Experimental results

Eu (atomisation enthalpy at 298 K, 298 K) | measured | cohesive energy 175.3 kJ/mol
Ba (standard atomisation enthalpy) | measured | cohesive energy 176 kJ/mol
Gd (P63/mmc, hcp, sublimation enthalpy at 298 K, 298 K) | measured | cohesive energy 397.5 kJ/mol
Ge (standard sublimation enthalpy to atoms) | measured | cohesive energy 372 kJ/mol
Tl (atomisation enthalpy at 298 K, from standard state, 298 K) | measured | cohesive energy 182.21 kJ/mol
BaSO4 (standard enthalpy of atomisation, 298 K) | measured | cohesive energy 2929 kJ/mol
Cr (sublimation enthalpy to gas) | measured | cohesive energy 393 kJ/mol
Mn (standard enthalpy of atomisation) | measured | cohesive energy 283.3 kJ/mol
Ir (standard enthalpy of atomization) | measured | cohesive energy 671 kJ/mol
Al | measured | cohesive energy 329.8 kJ/mol
NaBr | measured | cohesive energy 581 kJ/mol
Pb (standard enthalpy of atomisation, 298 K) | measured | cohesive energy 195 kJ/mol
Re (P63/mmc, hcp, heat of atomization at 298 K, 298 K) | measured | cohesive energy 792 kJ/mol
Au (enthalpy of atomization at 298 K, from standard state, 298 K) | measured | cohesive energy 368.2 kJ/mol
As (enthalpy of atomization at 298 K, 298 K) | measured | cohesive energy 287 kJ/mol
Na (enthalpy of atomization at 298 K, 298 K) | measured | cohesive energy 107.3 kJ/mol
NaF | measured | cohesive energy 761 kJ/mol
Rb (sublimation enthalpy at 25 C, 298 K) | measured | cohesive energy 82 kJ/mol
Sn (atomization enthalpy at 25 C, 298 K) | measured | cohesive energy 301.2 kJ/mol
P (enthalpy of atomisation at 298.15 K, 298.15 K) | measured | cohesive energy 314.6 kJ/mol
Zr (enthalpy of atomisation at 298 K, 298 K) | measured | cohesive energy 600 kJ/mol
K (standard enthalpy of sublimation) | measured | cohesive energy 89 kJ/mol
Am (0 K) | measured | cohesive energy 264 kJ/mol
Tc (enthalpy of formation of monatomic gas at 298 K, 298 K) | measured | cohesive energy 657 kJ/mol